Reported measurements

composition	density (lab-measured) [g/cm³]
Zn(MnO4)2(H2O)6 (Pmn21)	2.45
SiO2 (P222, low tridymite)	2.28
CaSiO3 (powder, wollastonite, specific gravity, mineral filler)	2.9
I (orthorhombic, 299 K)	4.953
CdS2O6(H2O)6 (triclinic, 293 K)	2.272
KAlSi3O8 (microcline, natural, 99% Or, homogeneous)	2.562
CoCl2 (CdCl2 type)	3.356
Nd	6.89